Measured properties

composition & method & unit cell \\
\hline
Re2O7 (orthorhombic) & experiment & a = 12.5 Å, b = 15.25 Å, c = 5.48 Å \\
NdBa0.5Sr0.5Co1.8Cu0.2O5 (P4/mmm, powder, tetragonal double perovskite, oxygen content 5+delta) & experiment & a = 3.84 Å, c = 7.69 Å \\
Ag3Al (high-temperature cubic phase, 2 atoms per cell, 873 to 973 K) & experiment & a = 3.24 Å \\
WO3 (orthorhombic, polymorph stable at 623-1013 K) & experiment & a = 7.38 Å, b = 7.51 Å, c = 3.85 Å \\
FeTe1.90 (marcasite type) & experiment & a = 5.26 Å, b = 6.26 Å, c = 3.87 Å \\
CaGa2 (hexagonal) & experiment & a = 4.32 Å, c = 4.32 Å \\
Y (hexagonal) & experiment & a = 3.65 Å \\
UCu5 (F-43m, AuBe5 type) & experiment & a = 7.02 Å \\